Laboratory data

composition	activation energy of diffusion (measured) [kcal/mol]
ZnSb (for Sn, 673 to 756 K)	36
Pr (polycrystal, β, for In)	28.9
Fe3O4 (magnetite, self-diffusion, for Fe, 1023 to 1273 K)	55
Ti (Im-3m, β (bcc), low-temperature range of non-Arrhenius data, for Sn, 1173 to 1523 K)	31.6
Ti (Im-3m, β (bcc), low-temperature range of non-Arrhenius data, for Mn, 1173 to 1523 K)	33.7
MgO (self-diffusion, for O, 1523 to 2073 K)	62.4
Fe0.85Co0.15 (polycrystal, for Co, 1233 to 1493 K)	69.2
NaCl (for Na)	41
Fe (δ, for Fe)	57
ZnFe2O4 (for Fe)	85
Nb0.54U0.46 (γ, chemical interdiffusion, for Nb, 1423 to 1673 K)	68
Ca5(PO4)3F (fluorapatite, chemical diffusion from silicate melt, for Pb, 1173 to 1523 K)	70
KAlSi3O8 (orthoclase, Or94 composition, for Na)	53
Ag0.833In0.167 (for Ag, 849 to 1001 K)	36.27
P (α-white, for P)	12.1
Au (for Ag)	40
Zn0.9943Ag0.0057 (for Zn, in the basal plane, 593 to 688 K)	23.12
Pu (polycrystal, β, for Pu, 409 to 454 K)	25.8
V (for V, 1323 to 1673 K)	76.8
Pb (125 C to melting point, for Ag)	14.4
Ti (Im-3m, polycrystal, β, higher-energy term of two listed, for P, 1223 to 1873 K)	56.5
U (P42/mnm, polycrystal, β, for Co, 965 to 1036 K)	27.45
TlAl11O17 (β-alumina, for Tl, in the basal plane)	8.22
Ni (chemical diffusion, 0-5 at% W, for W, 1373 to 1573 K)	70.4